Reported measurements

- Ag (isotropic aggregate, 293 K): shear modulus (measured) 30.3 GPa
- Zr (P63/mmc, polycrystal, hcp, commercially pure grade 702, may contain Hf): shear modulus (measured) 36 GPa
- Zn4Si2O7(OH)2(H2O) (Imm2, hemimorphite, Hashin-Shtrikman average from single-crystal moduli, 298 K): shear modulus (measured) 26.5 GPa
- Ge (Fd-3m, diamond, along [111], 298 K): shear modulus (measured) 49 GPa
- KNiF3 (Pm-3m, perovskite, Hill average of measured single-crystal constants, 298 K): shear modulus (measured) 45.6 GPa
- Ni (polycrystal, cast): shear modulus (measured) 76 GPa
- Ta (bcc): shear modulus (measured) 68.7 GPa
- NaClO3 (cubic, Hill average of single-crystal constants, 298 K): shear modulus (measured) 13.56 GPa
- Sm0.58Y0.42S (Fm-3m, NaCl type, along [100]): shear modulus (measured) 34.7 GPa
- SrF2 (polycrystal, cubic, polycrystal average from single-crystal data, 293 K): shear modulus (measured) 35 GPa
- Be (298 K): shear modulus (measured) 142 GPa
- Al2O3 (ceramic, 99.9% Al2O3, 298 K): shear modulus (measured) 158 GPa
- Ce: shear modulus (measured) 12.25 GPa
- ThO2 (ceramic, porosity 1.7%, density 9530 kg/m3, 303 K): shear modulus (measured) 98.07 GPa
- Pd77.5Cu6Si16.5 (amorphous): shear modulus (measured) 32 GPa
- GaAs: shear modulus (measured) 46.6 GPa